Reported measurements

| composition | unit cell, lab-measured |
|---|---|
| LiNi0.5Mn1.5O4 (Fd-3m, powder, disordered spinel) | a = 8.17 Å |
| Bi1.54Zn0.83Nb1.54O7 (Fd-3m, pyrochlore) | a = 10.563 Å |